- CeNi2 (298.15 K): standard entropy (measured) 124 J/(mol K)
- CaAl2Si4O12(H2O)4 (laumontite, 298 K): standard entropy (measured) 486 J/(mol K)
- SiC (P63mc, α, 298 K): standard entropy (measured) 16 J/(mol K)
- Hg2Cl2 (298 K): standard entropy (measured) 196 J/(mol K)
- Ho (P63/mmc, hcp, 298.15 K): standard entropy (measured) 75 J/(mol K)
- UOBr2 (298 K): standard entropy (measured) 158 J/(mol K)
- AgTlSe (298 K): standard entropy (measured) 174 J/(mol K)
- K (298 K): standard entropy (measured) 64 J/(mol K)
- Th (298 K): standard entropy (measured) 52 J/(mol K)
- KF (298 K): standard entropy (measured) 67 J/(mol K)
- MgO (fine crystals, 298.15 K): standard entropy (measured) 28 J/(mol K)
- Ag3AsO4 (cubic, 298 K): standard entropy (measured) 276 J/(mol K)
- LiI (298.15 K): standard entropy (measured) 86 J/(mol K)
- Bi (298 K): standard entropy (measured) 57 J/(mol K)
- ZnO (P63mc, wurtzite): standard entropy (measured) 44 J/(mol K)
- Ba2Si3O8 (298 K): standard entropy (measured) 258 J/(mol K)